Reported measurements

Experiment gives Sn (film, electrodeposited) a resistivity of 11 μΩ cm.
Experiments find that Cu0.978Ni0.022 (298 K) has a resistivity of 5 μΩ cm.
Experiments find that Cu0.938Pd0.062 (90 wt% Cu, 273 K) has a resistivity of 6.89 μΩ cm.
Experiment gives Au0.0870Pd0.9130 (350 K) a resistivity of 17.8 μΩ cm.
Experiments find that Pt (average value for heating conductor, 773 K) has a resistivity of 28 μΩ cm.
Experiment gives Mn (293 K) a resistivity of 136 μΩ cm.
Experiments find that Pb (ideally pure element, intrinsic part, 200 K) has a resistivity of 13.9 μΩ cm.
Experiment gives Pt (face-centered cubic) a resistivity of 10.6 μΩ cm.